Reported measurements

composition	superconducting temperature (experimental) [K]
LaIr2 (Fd-3m, C15)	0.5
ErBa2Cu3O7 (approximate)	92
GaSb (β-Sn type, high-pressure phase retained at 1 bar, made at 67 kbar and 473 K)	4.2
Bi (amorphous, film, approximate; vapour-deposited at liquid helium temperature)	6
Mo0.11W0.11V0.11Re0.34B0.33 (I4/mcm, CuAl2 type)	4
Ta0.5Ti0.5 (β, cold-worked, lower-oxygen alloy)	8.8
La (one of two listed values)	6
NiBi3 (Al3Ni type, oP16)	4.06
HgBa2CuO4 (tetragonal)	97
UBe13 (onset)	0.88
LaO0.5F0.5BiSe2 (P4/nmm, midpoint, 50% resistivity drop)	3.4
La1.85Ca0.15CuO4	17
DyFeAsO0.9F0.1 (P4/nmm, ZrCuSiAs type, F content approximate)	46
Nb3Ir (Pm-3n, A15)	1.76
Bi2Sr2CaCu2O8.23	70
Tl2Ba2CaCu2O8 (I4/mmm, Tl2212, oxygen content 8+δ)	110